compound, source, density [g/cm³]
"Na3AlF6 (P21/c, cryolite)", experimental, 3
"Ti (Im-3m, β, bcc, high-temperature phase, actual measurement temperature unclear)", experimental, 4.32
"SiO2 (amorphous, labelled quartz, density and index of fused silica)", experimental, 2.2
"Sn (tetragonal, 293 K)", experimental, 7.298
"Yb (cubic close packed, 293 K)", experimental, 7.01
Mn (cubic), experimental, 7.3
"TiO2 (I41/amd, anatase, 298 K)", experimental, 3.893
KFe3AlSi3O10(OH)2 (annite), experimental, 3.318
"La0.8Ca0.2Cr0.78Co0.1Mn0.12O3 (powder, orthorhombic perovskite, X-ray density)", experimental, 6.25
"BiOF (P4/nmm, zavaritskite, synthetic)", experimental, 9
Ag5SbS4 (stephanite), experimental, 6.26
"Na4Fe2(SO4)4(OH)2(H2O)3 (metasideronatrite, specific gravity of mineral)", experimental, 2.46